Laboratory data

## La2CuO4 (orthorhombic, Cmce setting, long axis b)
Experimental results
unit cell: a = 5.356 Å, b = 13.17 Å, c = 5.399 Å

## MgSiO3 (clinoenstatite)
Experimental results
unit cell: a = 9.61 Å, b = 8.82 Å, c = 5.2 Å

## LiAlSiO4 (P6422)
Experimental results
unit cell: a = 10.482 Å, c = 11.175 Å

## Cu3SnS4 (petrukite)
Experimental results
unit cell: a = 6.525 Å, b = 7.523 Å, c = 37.662 Å

## K2HgBr2(SCN)2 (hexagonal)
Experimental results
unit cell: a = 12.896 Å, c = 11.293 Å

## Ba3GeTeS4 (orthorhombic)
Experimental results
unit cell: a = 6.858 Å, b = 16.207 Å, c = 9.624 Å

## Nb2N (hexagonal)
Experimental results
unit cell: a = 3.052 Å

## V3Si (Pm-3n, A15)
Experimental results
unit cell: a = 4.727 Å

## AuTe2Cl (orthorhombic)
Experimental results
unit cell: a = 8.777 Å, b = 4.021 Å, c = 11.873 Å

## Ni2Lu (Fd-3m, C15 Cu2Mg type)
Experimental results
unit cell: a = 7.083 Å

## LiRhTiO4 (spinel)
Experimental results
unit cell: a = 8.39 Å

## Ni2.07Mn0.93Ga (5M modulated martensite, orthorhombic, average cell of incommensurately modulated structure, Immm(00γ)s00, 220 K)
Experimental results
unit cell: a = 4.217 Å, b = 5.548 Å, c = 4.19 Å

## Pu (β, I2/m cell, phase stable above 125 C)
Experimental results
unit cell: a = 9.284 Å, b = 10.463 Å, c = 7.859 Å

## MgAl2O4 (Fd-3m, spinel, inversion 0.07)
Experimental results
unit cell: a = 8.083 Å

## CuDy5Pb3S11 (orthorhombic)
Experimental results
unit cell: a = 3.96 Å, b = 13.068 Å

## Na0.25(H2O)1.25MoO3
Experimental results
unit cell: a = 3.884 Å, b = 22.618 Å, c = 3.751 Å

## ZnO (P63mc, wurtzite)
Experimental results
unit cell: a = 3.248 Å, c = 5.209 Å

## NbB2 (P6/mmm, C32 (AlB2 type))
Experimental results
unit cell: a = 3.11 Å, c = 3.27 Å

## InSnPb2BiS7 (abramovite, pseudo-hexagonal subcell, triclinic, noncommensurate structure)
Experimental results
unit cell: a = 23.6 Å, b = 3.6 Å, c = 6.2 Å

## SrCu2(BO3)2 (I-42m, tetragonal)
Experimental results
unit cell: a = 8.995 Å, c = 6.649 Å

## CuFeO2 (R-3m, delafossite)
Experimental results
unit cell: a = 3.03 Å, c = 17.09 Å

## RbC24 (stage 2, two-layer repeat)
Experimental results
unit cell: c = 18.08 Å

## Ho3Al5O12 (Ia-3d, garnet)
Experimental results
unit cell: a = 12.011 Å

## In (face-centred tetragonal, 298 K)
Experimental results
unit cell: a = 4.594 Å, c = 4.951 Å